Task: give the experimental result for LaSi2 (298 K).
Answer: formation enthalpy -44.4 kcal/mol

Task: give the experimental result for NaN3.
Answer: formation enthalpy 5.1 kcal/mol

Q: What formation enthalpy has been measured for Be3N2 (298 K)?
A: -134.5 kcal/mol.

Q: What formation enthalpy has been measured for GdI3 (β, 298 K)?
A: -147.6 kcal/mol.